Experimental results

| formula | hyperfine field [T], measured |
|---|---|
| Fe78Mo2B20 (amorphous, mean of distribution, metallic glass, for Fe, 298 K) | 22.5 |
| Fe3O4 (mixed Fe3+/Fe2+ site, component of multiphase Fe-Si sample, for Fe, 298 K) | 44.8 |
| Fe2.1Mn0.9Al (Fm-3m, L21, Fe X-sublattice, high-field sextet; sample also contains fct phase, for Fe, 80 K) | 29.01 |
| Fe7Se8 (B site, for Fe, 298 K) | 27.4 |